As measured, GaN (annealed 5 min at 600 °C in N2, ideality factor 1.19, with Ni) is found to have a Schottky barrier for electrons of 0.86 eV.

As measured, Ga2O3 (film, β, sputtered film annealed at 900 C, ideality factor 2.30, with Au, 298 K) is found to have a Schottky barrier for electrons of 1.1 eV.

InP (n-type, with Al) was studied experimentally, and its Schottky barrier for electrons equals 0.51 eV.

Si (n-type, as-deposited reactively sputtered TiN film, with TiN) was studied experimentally, and its Schottky barrier for electrons equals 0.45 eV.

Si (n-type, with Al) was studied experimentally, and its Schottky barrier for electrons equals 0.65 eV.

Al0.27Ga0.73N (film, as-deposited Mo/Au on AlGaN/GaN heterostructure, ideality factor 1.98, with Mo) was studied experimentally, and its Schottky barrier for electrons equals 0.67 eV.

As measured, GaAs (n-type, with Ag) is found to have a Schottky barrier for electrons of 0.9 eV.

As measured, InP (n-type, highest reported value, with Ni, 300 K) is found to have a Schottky barrier for electrons of 0.32 eV.

Ga2O3 ((010) face, β, with Pd, 300 K) was studied experimentally, and its Schottky barrier for electrons equals 1.3 eV.

Si (with Ag) was studied experimentally, and its Schottky barrier for electrons equals 0.79 eV.

As measured, Si ((111) face, type B epitaxial interface, possibly 8-fold, with CoSi2) is found to have a Schottky barrier for electrons of 0.67 eV.

As measured, TiO2 (film, 8 nm thin film, with Ti) is found to have a Schottky barrier for electrons of 0.13 eV.

AgInSe2 (effective barrier height, with Ni) was studied experimentally, and its Schottky barrier for electrons equals 0.6 eV.

As measured, ZnO (film, (000-1) face, N-doped, O-polar, grown at 300 C, ideality factor 3.5, with Au) is found to have a Schottky barrier for electrons of 0.37 eV.

Si ((100) face, n-type, with GdSi2) was studied experimentally, and its Schottky barrier for electrons equals 0.39 eV.

GaN (film, effective barrier, typical diode without AlN cap, with Ni) was studied experimentally, and its Schottky barrier for electrons equals 0.52 eV.